Experimental results

composition	density (experimental) [g/cm³]
Cu (soft (annealed))	8.93
C (Fd-3m, diamond, theoretical density)	3.52
As2O3 (α)	4.15
FeTiO3 (ilmenite, specific gravity)	4.7
EuCl2 (Pnma, PbCl2 type, 298 K)	4.9
Na2MgAlF7 (weberite, calculated from X-ray cell)	2.97
Tl2O3	10.11
Ni3N (hexagonal)	7.66
Al3Ti (I4/mmm, D0_22)	3.35
(NH4)2Fe(SO4)2(H2O)6 (298 K)	1.9
Ca5Nb2TiO12 (Pnma, ceramic, orthorhombic perovskite, theoretical (X-ray) density)	4.19
Ni3S4	4.81
AlSb (solid at melting point, 1353 K)	4.18
Bi (rhombohedral, specific gravity of mineral)	9.8
W2C (theoretical (fully dense))	17.2
CaB2Si2O8 (danburite, 298 K)	2.99
Rb2GeTe4 (X-ray density from lattice parameters)	4.53
Fe9S11 (smythite)	4.06
FeO(OH) (lepidocrocite, specific gravity)	4
Ti0.27V0.73 (β (bcc))	5.64
Mg2(B2O4(OH))(OH) (szaibelyite)	2.65
KNbO2F (Pm-3m, cubic perovskite)	4.72
LaB6	4.722
KAlSi2O6 (leucite, specific gravity of mineral)	2.48